Some typical values of the band gap are 2.2 eV for NiNb₂O₆, 1.8 eV for SrNbO₂N, 3.46 eV for CaBi₂Nb₂O₉, 0 eV for Co₂Nb, 0 eV for MnNb₃S₆ and 0 eV for Nb₃Te₄.